Reported measurements

When Mg2SiO4 is measured, the Grüneisen parameter is 1.2.